Values from experiment

Experiment gives SiC (hexagonal) a density of 3.19 g/cm³.
Experiments find that FeAsO4(H2O)2 (scorodite, natural mineral, specific gravity) has a density of 3.28 g/cm³.
Experiments find that MnCO3 (rhodochrosite, specific gravity, natural mineral, 298 K) has a density of 3.7 g/cm³.
Experiment gives Cu2Se (P42/n, bellidoite, calculated from X-ray cell) a density of 7.01 g/cm³.
Experiments find that Pt0.908Ru0.092 (293 K) has a density of 20.8 g/cm³.
Experiment gives Ca3Al2(SiO4)3 (Ia-3d, grossular garnet, 1300 K) a density of 3.501 g/cm³.
Experiments find that SiO2 (amorphous, fused quartz) has a density of 2.198 g/cm³.
Experiments find that Y3Ga5O12 (Ia-3d, garnet) has a density of 5.79 g/cm³.